## Sr(PO3)2
Measured results
melting point: 1004 °C

## SrBr2
Measured results
melting point: 650 °C

## Re (P63/mmc, hexagonal close-packed)
Measured results
melting point: 3180 °C

## MnCl2 (scacchite)
Measured results
melting point: 652 °C

## Li2CO3
Measured results
melting point: 723 °C

## Tl3PbBr5
Measured results
melting point: 392 °C

## Zr (bcc)
Measured results
melting point: 1852 °C

## Pd3Pb
Measured results
melting point: 1220 °C